Measured properties

Experiments find that Fe3O4 has a saturation magnetisation of 0.599 T. Experiment gives Ni (approximate rounded value, 290 K) a saturation magnetisation of 0.63 T. Experiment gives (Ni0.8Fe0.2)0.98Ho0.02 (film, 30 nm sputtered film on glass, Ta cap) a saturation magnetisation of 0.944 T. Experiment gives BaFe12O19 (P63/mmc, film, M-type hexaferrite, liquid phase epitaxy film) a saturation magnetisation of 0.44 T. Experiment gives SrFe12O19 (M-type hexaferrite, 298 K) a saturation magnetisation of 0.478 T. Experiment gives Fe7S8 (pyrrhotite) a saturation magnetisation of 0.113 T. Experiments find that Ni (99+% purity) has a saturation magnetisation of 0.61 T. Experiment gives Eu0.85Tm2.15Fe4.45Ga0.55O12 (film, garnet, 298 K) a saturation magnetisation of 0.07 T. Experiment gives Fe65Co35 (nominal percent composition, 0 K) a saturation magnetisation of 2.46 T. Experiment gives Ni0.6Zn0.6Fe1.8O4 (Fd-3m, ceramic, spinel, at 10 kOe, 0.53% porosity) a saturation magnetisation of 0.4078 T. Experiment gives Co80Cr20 (film, approximate value) a saturation magnetisation of 0.5 T. Experiment gives Gd3Sc0.2Fe4.8O12 (Ia-3d, garnet) a saturation magnetisation of 0.03899 T. Experiments find that GdCo5 has a saturation magnetisation of 0.434 T. Experiment gives Fe2O3 (α, haematite, weak ferromagnetism of canted sublattices) a saturation magnetisation of 0.0025 T. Experiments find that Dy (P63/mmc, hcp, 0 K) has a saturation magnetisation of 3.669 T. Experiment gives Mg0.756Mn0.244Fe2O4 a saturation magnetisation of 0.248 T. Experiments find that CuFe2O4 (film, spinel, as-sputtered in 75% Ar + 25% O2, 12 mTorr, along in film plane, 298 K) has a saturation magnetisation of 0.266 T. Experiments find that Lu2Fe17 (P63/mmc, Th2Ni17 type, 4.2 K) has a saturation magnetisation of 1.6 T. Experiment gives BiFeO3 (film, rhombohedral perovskite, weak ferromagnetism of antiferromagnet, polycrystalline film on glass) a saturation magnetisation of 0.00616 T. Experiment gives Mn0.72Ga0.28 (I4/mmm, film, D0_22, on Cr (001), 300 K) a saturation magnetisation of 0.251 T. Experiment gives Fe86.6Ga13.4 (water-quenched, 298 K) a saturation magnetisation of 1.78 T. Experiment gives TmFeO3 (weak ferromagnetism of canted antiferromagnet, along easy axis, along c, 298 K) a saturation magnetisation of 0.014 T. Experiments find that Y3Fe5O12 (Ia-3d, garnet, 300 K) has a saturation magnetisation of 0.1758 T. Experiment gives Ni0.87Fe0.08Mo0.05 (298 K) a saturation magnetisation of 0.641 T. Experiment gives Fe3O4 (low-temperature limit (T to 0 K)) a saturation magnetisation of 0.641 T. Experiments find that Sm2Fe17N2.94 (powder, Th2Zn17 type, 298 K) has a saturation magnetisation of 1.51 T. Experiment gives Fe4.7Co70.3Si15B10 (amorphous, annealed, saturation flux density, 300 K) a saturation magnetisation of 0.71 T. Experiment gives Co0.5Fe0.5 (298 K) a saturation magnetisation of 2.45 T. Experiments find that Gd24Fe76 (amorphous, film) has a saturation magnetisation of 0.006 T. Experiment gives Fe3O4 (Fd-3m, inverse spinel, saturation flux density, 290 K) a saturation magnetisation of 0.6 T. Experiment gives MgFe2O4 (depends on heat treatment, 298 K) a saturation magnetisation of 0.14 T. Experiment gives BaAl0.4Fe11.6O19 (ceramic, M-type hexaferrite, fields up to 20 kOe, about 96% dense, sintered with 3 wt% Bi2O3) a saturation magnetisation of 0.36 T.